Reported measurements

Al2Se3 (monoclinic) | measured | unit cell a = 11.68 Å, b = 6.73 Å, c = 7.33 Å
NbAl3 (I4/mmm, TiAl3 type (D0_22), face-centred F4/mmm cell) | measured | unit cell a = 5.43 Å, c = 8.58 Å
ErAsO4 (I41/amd, zircon) | measured | unit cell a = 7.02 Å, c = 6.276 Å
La(Mg0.5Ge0.5)O3 (perovskite) | measured | unit cell a = 3.9 Å
Ho(OH)3 (hexagonal) | measured | unit cell a = 6.24 Å, c = 3.53 Å
AuI (powder, tetragonal) | measured | unit cell a = 4.35 Å, c = 13.73 Å
Mg2Ca (hexagonal) | measured | unit cell a = 6.239 Å, c = 10.146 Å
TiSi (FeB type) | measured | unit cell a = 3.638 Å, b = 4.997 Å, c = 6.544 Å
MgB3O3(OH)5(H2O)5 (inderite, synthetic) | measured | unit cell a = 11.93 Å
PbTeO3 (tetragonal) | measured | unit cell c = 11.9 Å
Er2Fe11Al6 (Th2Zn17 type) | measured | unit cell a = 8.79 Å, c = 12.68 Å
NiTe2O5 | measured | unit cell a = 8.868 Å, b = 12.126 Å, c = 8.452 Å
TbInAu (P-62m, powder, Fe2P type) | measured | unit cell c = 3.94 Å
CuS (P63/mmc, covellite type) | measured | unit cell c = 16.26 Å
ZrCd2 (fcc) | measured | unit cell a = 4.377 Å
Th (Fm-3m, fcc, second of two samples) | measured | unit cell a = 5.091 Å
CuAlGeS4 (tetragonal) | measured | unit cell a = 5.32 Å, c = 10.05 Å
YB66 (Fm-3c, YB66 type, boron-rich sample) | measured | unit cell a = 23.44 Å
CsK2BiCl6 (monoclinic) | measured | unit cell a = 25.653 Å, b = 7.799 Å, c = 12.874 Å
TlBr (cP2) | measured | unit cell a = 3.99 Å
CuF2(H2O)2 | measured | unit cell a = 6.37 Å
N2O4 (I213) | measured | unit cell a = 7.79 Å
OsSi1.5 (tetragonal, approximate composition) | measured | unit cell c = 8.962 Å
MgB2 (P6/mmm, C32 (AlB2 type)) | measured | unit cell a = 3.085 Å, c = 3.523 Å
Mn11Re12B6 (Fm-3m, Cr23C6 type (tau)) | measured | unit cell a = 11.193 Å
Ni1.5Sn (P63/mmc, NiAs type) | measured | unit cell a = 4.08 Å, c = 5.17 Å
Na2CaFe5Si8O22(OH)2 (ferro-richterite, synthetic) | measured | unit cell a = 9.982 Å, b = 18.223 Å, c = 5.298 Å
WS2 (P63/mmc, C7) | measured | unit cell a = 3.16 Å, c = 12.3 Å
Sc2Fe3Si5 (P4/mnc, Sc2Fe3Si5 type) | measured | unit cell a = 10.225 Å, c = 5.275 Å
LaPdMg (P-62m, ZrNiAl type) | measured | unit cell c = 4.138 Å
MnCl2 (R-3m, CdCl2 type) | measured | unit cell a = 3.686 Å
KNiH(CO3)2(H2O)4 | measured | unit cell a = 5.382 Å, b = 6.674 Å, c = 6.948 Å